LiIO3 (α (hexagonal), at 100 Hz, just above the 243 K superionic transition, for Li, along c) by measurement -> activation energy of ionic conduction 0.14 eV
LiVPO4F (P-1, tavorite, for Li) by measurement -> activation energy of ionic conduction 0.85 eV
LiTi2(PO4)3 (NaSICON, for Li) by measurement -> activation energy of ionic conduction 0.47 eV
Gd2Zr2O7 (Fd-3m, pyrochlore, for O) by measurement -> activation energy of ionic conduction 0.87 eV
NH4H2PO4 (undoped, for H) by measurement -> activation energy of ionic conduction 0.68 eV
La0.95Sr0.05Ga0.9Mg0.1O2.925 (R-3c, R-3c trigonal, from log(sigma T) vs 1/T, normal to pseudocubic [001], oxygen content nominal (3-delta), for O) by measurement -> activation energy of ionic conduction 1.01 eV
CeO2 (Fm-3m, polycrystal, fluorite, extrinsic, Y2O3-doped, grain interior, defect association range, for O) by measurement -> activation energy of ionic conduction 0.955 eV
La2Mo2O9 (for O) by measurement -> activation energy of ionic conduction 1.2 eV
TlCl (from sigma = sigma0 exp(-W/kT), 643 to 693 K) by measurement -> activation energy of ionic conduction 0.82 eV
AgBr (intrinsic, above room temperature, from fit of sigma (not sigma T), for Ag) by measurement -> activation energy of ionic conduction 0.79 eV
H2Sb4O11(H2O)2 (for H) by measurement -> activation energy of ionic conduction 0.69 eV
Li3.833Sn0.833As0.166S4 (orthorhombic, for Li) by measurement -> activation energy of ionic conduction 0.21 eV
(ZrO2)0.92(Gd2O3)0.08 (total conductivity in air, for O, 673 to 1123 K) by measurement -> activation energy of ionic conduction 1 eV
CsCl (Fm-3m, high-temperature NaCl structure, 742 to 853 K) by measurement -> activation energy of ionic conduction 0.95 eV
NaCl (extrinsic, low-temperature range) by measurement -> activation energy of ionic conduction 0.86 eV
CuBr (β, 664 to 743 K) by measurement -> activation energy of ionic conduction 0.25 eV